Band gap
- NiMnSb: 0 eV
- Mn0.5Cd0.5S: 2.24 eV